Measured properties

- Sr3(AlO3)2 (at 589 nm): refractive index (experimental) 1.728
- Hg2Cl2 (at 590 nm, calomel, along c): refractive index (experimental) 2.656
- Al(UO2)2(PO4)2(OH)(H2O)8 (at 589 nm, threadgoldite, single value): refractive index (experimental) 1.583
- Co (at 886 nm, in the basal plane): refractive index (experimental) 3.55
- Gd3Ga5O12 (at 633 nm): refractive index (experimental) 1.966
- Mo (at 4762 nm): refractive index (experimental) 4.2
- K2CO3 (at 589 nm, monoclinic, lower of two listed indices): refractive index (experimental) 1.426
- MnAl6Si4O17(OH)2 (P21/m, at 589 nm, davreuxite, middle principal value): refractive index (experimental) 1.684